| compound | bond length [Å], measured |
|---|---|
| Fe2SiO4 (Fd-3m, spinel (γ), octahedral site, for Fe-O) | 2.136 |
| Na2Ca3Al2F14 (verneite, longer set of three bonds, for Al-F) | 1.824 |
| BaAl2Ge2O8 (C2/c, celsian type, mean over coordination polyhedron, for Al-O) | 1.744 |
| KAlSi3O8 (C2/m, sanidine, average over disordered Al and Si tetrahedral sites, for Si-O) | 1.64 |
| LaFe4P12 (Im-3, shorter of two P-P distances, for P-P) | 2.29 |
| Ba3(VO4)2 (R-3m, Sr3(PO4)2 type, for V-O) | 1.7 |
| YBa2Cu3O6.96 (Pmmm, powder, orthorhombic, Y-O2 bond, for Y-O, 296 K) | 2.407 |
| Ba2BiInS5 (Cmc21, shortest, for Bi-S, 293 K) | 2.582 |
| La (P63/mmc, hcp, for La-La, 298 K) | 3.739 |
| ZnSe (zincblende, for Zn-Se) | 2.45 |
| CsCr3O8 (Pnma, Cr(III)-O octahedral, average, for Cr-O) | 1.96 |
| KTeF5 (Pbcm, basal F2 site, for Te-F) | 1.96 |
| Y2O3 (powder, around Eu3+ dopant in bulk material, average, for Eu-O) | 2.35 |
| La0.75Al0.25FeO3 (orthorhombic perovskite, Fe-O2 bond, for Fe-O) | 2.0006 |
| PbF2 (shortest of several unequal bonds, for Pb-F) | 2.41 |
| MgB4O7 (mean over BO4 tetrahedra, for B-O) | 1.474 |
| CuCl (nantokite, for Cu-Cl) | 2.34 |
| (NH4)5Mo2Cl9(H2O) (Cmc21, for Mo-Mo) | 2.15 |
| PdF2 (P42/mnm, powder, rutile, four shorter bonds of octahedron, for Pd-F) | 2.155 |
| UB12 (Fm-3m, cubic, for B-B) | 1.76 |
| La2CuO4 (in-plane Cu-O distance in CuO2 sheet, for Cu-O, in the basal plane) | 1.905 |
| Eu2SnS5 (Sn1 site, shortest of four bonds, for Sn-S) | 2.37 |
| Tb2(Pt(CN)4)3(H2O)21 (Pt-Pt spacing along chain, for Pt-Pt) | 3.18 |
| ZnF2 (P42/mnm, rutile, two axial bonds of octahedron, for Zn-F) | 2.012 |
| LaF3 (LaF3 type, shortest of six distinct distances, for La-F) | 2.421 |
| FeS2 (Pnnm, marcasite, shorter of two Fe-S distances, for Fe-S) | 2.23 |
| NH4NCS (for C-N) | 1.15 |
| BaNi2(PO4)2 (shortest of several distances, for P-O) | 1.502 |
| Cu12As4S13 (binnite, Cu(2) site, shortest, for Cu-S) | 2.2 |
| P (for P-P) | 2.22 |
| ErBrH0.70 (R-3m, ZrCl type, for Er-Br) | 2.862 |
| AsF5 (intramolecular bond in molecular crystal, for As-F) | 1.688 |